Values from experiment

compound, source, activation energy of diffusion [kcal/mol]
"Fe (chemical diffusion, at 0 at.% Sb, for Sb, 1053 to 1223 K)", experimental, 63.1
Pd0.8Ag0.2 (for H), experimental, 6.8